Experiments find that CrO3 has a heat of fusion of 3.77 kcal/mol.

Experiments find that Tl2S has a heat of fusion of 3 kcal/mol.

Experiment gives KNO3 a heat of fusion of 2.57 kcal/mol.

Experiments find that Cr5Si3 has a heat of fusion of 64.24 kcal/mol.

Experiments find that Zn has a heat of fusion of 1.59 kcal/mol.

Experiment gives Te (hexagonal) a heat of fusion of 4.27 kcal/mol.

Experiment gives HgI2 a heat of fusion of 4.44 kcal/mol.

Experiment gives Zn3As2 a heat of fusion of 37 kcal/mol.

Experiment gives ICl (α) a heat of fusion of 2.66 kcal/mol.

Experiment gives SnCl2 a heat of fusion of 3.05 kcal/mol.

Experiments find that TlI (β) has a heat of fusion of 3.52 kcal/mol.

Experiment gives N2 (solid) a heat of fusion of 0.17 kcal/mol.